Values from experiment

| formula | second-harmonic coefficient [pm/V], measured |
|---|---|
| HgGa2S4 (at 1064 nm, d36, absolute value, relative to d36 of AgGaS2) | 31.5 |
| BaTiO3 (at 1064.2 nm, d31, point group 4mm) | 15.7 |
| LiNbO3 (at 1064 nm, trigonal, d31, 5% Mg-doped) | 4.4 |
| Te (at 10600 nm, d11, measured relative to GaAs d36) | 598 |
| CuGaS2 (at 10600 nm, tetragonal, d36) | 9 |
| Gd2(MoO4)3 (at 1064 nm, d15) | 2.98 |
| ZnTe (F-43m, at 1058 nm, zincblende, d14, relative to KDP d36) | 83.2 |
| KNbO3 (orthorhombic (mm2), d15, fundamental 1064 nm where available) | -9.2 |
| HIO3 (at 1065 nm, α, d36) | 4.13 |
| ZnGeP2 (d36) | 75 |
| LiNbO3 (3m, d33, congruent (Li/Nb 0.946), fundamental 1064 nm where available) | -25 |
| LiB3O5 (d33) | 0.049 |
| GdCa4O(BO3)3 (d32) | 2.23 |
| BaB2O4 (at 1064 nm, d22) | 2.2 |
| GaAs (at 1533 nm, d36, absolute value) | 119 |
| LiNbO3 (at 852 nm, d31, congruent composition) | 4.8 |